Laboratory data

NiFe2O4 (Fd-3m, spinel) by measurement -> bulk modulus 182.3 GPa
Fe2O3 (adiabatic) by measurement -> bulk modulus 206.6 GPa
Ag (zero-temperature value, 0 K) by measurement -> bulk modulus 108.7 GPa
CaO (lime, 298 K) by measurement -> bulk modulus 113 GPa
SF6 by measurement -> bulk modulus 2.62 GPa
NaCl (Fm-3m, B1, isothermal, 298 K) by measurement -> bulk modulus 23.7 GPa
Er (isothermal, 298 K) by measurement -> bulk modulus 44.913 GPa
Ni2SiO4 (Fd-3m, γ (spinel), isothermal, K' fixed at 4.0, 298 K) by measurement -> bulk modulus 214 GPa
LuH3 (hexagonal (hcp metal sublattice), pressure derivative fixed at 4) by measurement -> bulk modulus 90 GPa
Na (isothermal, 195 K) by measurement -> bulk modulus 6.72 GPa
MgO (Fm-3m, periclase, isothermal) by measurement -> bulk modulus 160.3 GPa
Be (Reuss value from measured single-crystal elastic constants, 200 K) by measurement -> bulk modulus 115.7 GPa